What is the band gap of Hg3Se2Br2? It is 2.22 eV.

Cs2AgTlBr6 has a band gap of around 0.95 eV.